Task: give the experimental result for Ca3P2 (R3m, trigonal).
Answer: unit cell a = 4.4 Å, c = 29.9 Å

Q: What unit cell has been measured for CaThO3 (perovskite, monoclinic pseudocubic cell, 8 formula units)?
A: a = 8.74 Å.